K2TcI6 (body-centered orthorhombic, solid state, with Weiss constant, for Tc) by measurement -> effective paramagnetic moment 4.2 μB
RbO3 (per O3- radical anion, 250 K) by measurement -> effective paramagnetic moment 1.8 μB
UPt5 (F-43m, AuBe5 type, for U) by measurement -> effective paramagnetic moment 2.7 μB
CrCl2 (for Cr, 290 to 510 K) by measurement -> effective paramagnetic moment 4.9 μB
UGa2 (P6/mmm, polycrystal, AlB2 type, for U) by measurement -> effective paramagnetic moment 3.6 μB
K3Mo(CN)8 (uncorrected for diamagnetism, for Mo) by measurement -> effective paramagnetic moment 1.7 μB
Tb2O3 (for Tb, 296 K) by measurement -> effective paramagnetic moment 9.6 μB
TbO2 (n_eff from susceptibility at 300 K, for Tb, 300 K) by measurement -> effective paramagnetic moment 7.9 μB